In the laboratory, Hf (contains 0.72% Zr, 293 K) shows a density of 13.09 g/cm³.

In the laboratory, Na9K3Fe(SO4)6(OH)3(H2O)9 (clinoungemachite) shows a density of 2.29 g/cm³.

According to lab measurements, CuDyPbS3 (orthorhombic) has a density of 6.802 g/cm³.

In the laboratory, Ir(NH3)6(NO3)3 (288 K) shows a density of 2.395 g/cm³.

According to lab measurements, CuZn (Pm-3m, zhanghengite, calculated from X-ray cell) has a density of 8.32 g/cm³.

In the laboratory, NiTeSe (P-3m1, kitkaite, natural mineral) shows a density of 7.22 g/cm³.

According to lab measurements, NaAl11O17 (β-Al2O3 type, hexagonal) has a density of 3.32 g/cm³.

In the laboratory, BaCe(CO3)2F (huanghoite) shows a density of 4.59 g/cm³.

In the laboratory, Mg3Nd2(NO3)12(H2O)24 (273 K) shows a density of 2.023 g/cm³.

According to lab measurements, KBr (Fm-3m, NaCl structure, 77 K) has a density of 2.819 g/cm³.

According to lab measurements, SiO2 (amorphous) has a density of 2.1 g/cm³.

According to lab measurements, NaNO3 (from specific gravity, 293 K) has a density of 2.3 g/cm³.